Some typical values of the band gap are 4.12 eV for Li4MgGe2S7 and 9.8 eV for LiBaF3.